{"formula": "Au (Fm-3m, fcc, intrinsic stacking fault)", "source": "measured", "stacking-fault energy [J/m²]": 0.032}
{"formula": "Ag0.875In0.125 (fcc, from node analysis independent of core parameter)", "source": "measured", "stacking-fault energy [J/m²]": 0.00455}
{"formula": "Cu0.91Ga0.09 (intrinsic fault, 298 K)", "source": "measured", "stacking-fault energy [J/m²]": 0.01}
{"formula": "Cu0.85Al0.15 (fcc solid solution, approximate value)", "source": "measured", "stacking-fault energy [J/m²]": 0.002}
{"formula": "Y2O3 (cubic rare-earth sesquioxide, approximate; middle fault of <110> dislocation dissociated into four 1/4<110> partials, after high-temperature creep)", "source": "measured", "stacking-fault energy [J/m²]": 0.08}
{"formula": "Cu0.86Ga0.14 (intrinsic fault, 298 K)", "source": "measured", "stacking-fault energy [J/m²]": 0.004}
{"formula": "Al (fcc, approximate)", "source": "measured", "stacking-fault energy [J/m²]": 0.135}
{"formula": "Ni74.3Al24.7Ta1 (complex stacking fault, from dislocation dissociation width)", "source": "measured", "stacking-fault energy [J/m²]": 0.352}
{"formula": "GaAs (Te-doped, about 1e18 cm-3)", "source": "measured", "stacking-fault energy [J/m²]": 0.023}
{"formula": "Al2O3 ((11-20) face, sapphire, fault vector 1/3<10-10>)", "source": "measured", "stacking-fault energy [J/m²]": 0.4}
{"formula": "Cu0.913Si0.087 (intrinsic fault, 298 K)", "source": "measured", "stacking-fault energy [J/m²]": 0.005}
{"formula": "Ni0.4Co0.6", "source": "measured", "stacking-fault energy [J/m²]": 0.032}
{"formula": "Ni75Al25 (Pm-3m, polycrystal, L12, complex stacking fault (CSF) on {111}, from superdislocation dissociation)", "source": "measured", "stacking-fault energy [J/m²]": 0.236}
{"formula": "SiC (P63mc, 6H)", "source": "measured", "stacking-fault energy [J/m²]": 0.0025}
{"formula": "ZnO ((0001) face, basal-plane fault between partials of a basal edge dislocation)", "source": "measured", "stacking-fault energy [J/m²]": 0.14}
{"formula": "MgAl2O4 (Fd-3m, (001) face, spinel, screw dislocations on {001}, deformed at 400 °C under confining pressure)", "source": "measured", "stacking-fault energy [J/m²]": 0.53}
{"formula": "Ag (fcc, intrinsic stacking fault)", "source": "measured", "stacking-fault energy [J/m²]": 0.022}
{"formula": "Al", "source": "measured", "stacking-fault energy [J/m²]": 0.16}
{"formula": "NaAl11O17 (beta alumina, undoped, second of two analysis methods)", "source": "measured", "stacking-fault energy [J/m²]": 0.0006}
{"formula": "Ni74Al26 (complex stacking fault, from dislocation dissociation width)", "source": "measured", "stacking-fault energy [J/m²]": 0.277}
{"formula": "Cu (approximate value)", "source": "measured", "stacking-fault energy [J/m²]": 0.04}
{"formula": "CdTe (F-43m, sphalerite)", "source": "measured", "stacking-fault energy [J/m²]": 0.0097}